YbTe has a 1.8 eV band gap.

What is the band gap of NdTe2? It is approximately 0.48 eV.